Reported measurements

compound	thermal conductivity (lab-measured) [W/(m K)]
Y2O3 (ceramic, black, H2-treated, 99% purity, 0.5-4% porosity, 773 K)	10.2
Ti2AlN (lattice part, sample with RRR 8.5, 298 K)	31
SrTiO3	10.305
BaAl2Si2O8 (celsian, 773 K)	3.1
Si3N4 (ceramic)	22
Ta2Al	11.1
KAlSi3O8 (powder, microcline, bulk mineral average, from water-saturated powder)	2.6
Ag0.81In0.14Cd0.05 (15 mass% In, 5 mass% Cd, 298 K)	56.5
TiO2 (ceramic, rutile)	11
TiO2 (rutile, along c, 366 K)	8.31
LiH (900 K)	3.7
(LaS)1.083NbS2 (polycrystal, lattice part, in-plane direction of sintered sample, in the basal plane, 950 K)	1.2